Researchers measured KCe(SO4)2(H2O) (P21/c, at 488 nm, least principal value, 298 K) and found that its refractive index is 1.557. Researchers measured InP (at wavelength near the band-gap wavelength, 298 K) and found that its refractive index is 3.5. Researchers measured Be3Al2Si6O18 (at 589 nm, beryl, bluish crystal, along c) and found that its refractive index is 1.5681. Researchers measured BeAlSiO4(OH) (at 589 nm, euclase, mean of principal indices) and found that its refractive index is 1.66. When In (at 600 nm, 298 K) is measured, the refractive index is 1.29. Researchers measured C (at 589 nm, diamond, yellow light) and found that its refractive index is 2.42. Researchers measured GaAs (F-43m, zincblende, 298 K) and found that its refractive index is 3.34. When Al (film, at 2000 nm, thick annealed film) is measured, the refractive index is 2.3. When Na2Ca2Si9Al6O30(H2O)8 (at 589 nm, mesolite, greatest principal value, 298 K) is measured, the refractive index is 1.5053. Researchers measured CaMoO4 (I41/a, at 589 nm, powellite, along c) and found that its refractive index is 1.984. Researchers measured AlPO4 (at 600 nm, in the basal plane, 298 K) and found that its refractive index is 1.5243. Researchers measured MgCO3 (R-3c, at 589 nm, magnesite, pure, along c) and found that its refractive index is 1.509. When HgS (P3121, at 589 nm, cinnabar, along c) is measured, the refractive index is 3.25. When Ca2.03Al1.80Fe1.13Mn0.02Si3.03O12(OH) (at 589 nm, epidote, natural, greatest principal value) is measured, the refractive index is 1.787. When ZrSiO4 (I41/amd, at 589 nm, zircon, non-metamict, along c) is measured, the refractive index is 1.985. Researchers measured ZnSe (at 11000 nm) and found that its refractive index is 2.4001. When Mg6Cr2CO3(OH)16(H2O)4 (at 589 nm, stichtite) is measured, the refractive index is 1.516. When InP (at 436 nm) is measured, the refractive index is 4.18. Researchers measured Ca12(PO4)6SiO5 (at 589 nm, steadite, in the basal plane) and found that its refractive index is 1.66. Researchers measured ZnSe (at 550 nm, cubic, -43m) and found that its refractive index is 2.66. When FeAl2(PO4)2(OH)3(H2O)5 (P-1, at 589 nm, ferrivauxite, middle principal value) is measured, the refractive index is 1.593. Researchers measured Na2Ni(SO4)2(H2O)4 (at 589 nm, least principal value) and found that its refractive index is 1.514. Researchers measured Mg2Al4Si5O18 (at 589 nm, cordierite, greatest principal value) and found that its refractive index is 1.551. Researchers measured Mn3Al2(SiO4)3 (Ia-3d, at 589 nm, garnet, pure synthetic end member) and found that its refractive index is 1.8.